composition	transition pressure (experimental) [GPa]
BiFeO3 (R3c, to monoclinic C2/m)	3.5
KCl (Fm-3m, NaCl type, to CsCl type, shock compression, along [110])	2.2